Experimental results

In the laboratory, CsBr (at 10600 nm) shows a refractive index of 1.66. According to lab measurements, S (at 589 nm, β, monoclinic, mean index) has a refractive index of 2.058. According to lab measurements, Pr2O2(SO4) (at 589 nm, texasite, greatest principal value) has a refractive index of 1.921. In the laboratory, Ca2Al4Si12O32(H2O)8 (Pc, at 589 nm, yugawaralite, middle principal value) shows a refractive index of 1.497.